The gap of Ge3Rh5 is 0 eV, as it is metallic.

Rh3Y is a metal (Eg = 0 eV).

For Bi3Rh, the gap is zero.

Rh3Th7 has no gap: it is a metal.

The gap of MoRh2 is 0 eV, as it is metallic.

RhY3 has a gap of 0 eV. It is a metal.